Values from experiment

formula	bulk modulus (measured) [GPa]
PbTe (Fm-3m, NaCl type, mean cation polyhedral modulus, equals crystal's by symmetry)	41
Nb2AlC (MAX 211)	208
Cu0.9484Si0.0516	132.8
LiBr (adiabatic, 298 K)	25.66
ZnO	139.9
Ti (P63/mmc, polycrystal, hcp)	107
Te0.21Se0.79 (amorphous)	10.57
Li (300 K)	11.6
(Fe0.8Mg0.2)2SiO4 (Fd-3m, γ (spinel), K' fixed at 4.0, 298 K)	208
Tb (P63/mmc, α, close-packed hexagonal, 300 K)	38.7
CaF2 (Fm-3m, fluorite, adiabatic, 298 K)	86.3
Li	10.2
MnO (Fm-3m, manganosite, adiabatic, compression data refitted with Birch-Murnaghan equation)	142
(Mg1.54Li0.23Sc0.23)Si2O6 (Pna21, protopyroxene P21cn, high-pressure phase)	111
Ru (isothermal, 298 K)	320.8
Ni2SiO4 (spinel, adiabatic, 298 K)	226
Mg65Cu25Tb10 (amorphous)	44.7
CaF2 (cubic, 80 K)	92.7
CdTe (F-43m, zincblende, low-temperature limit)	45
GdH3 (hcp, pressure derivative fixed at 4)	80
KBr (0 K)	17.6
ZrH2	125
Na (194.4 K)	6.7426
Ta (Im-3m, bcc, Vinet fit, Ar pressure medium)	192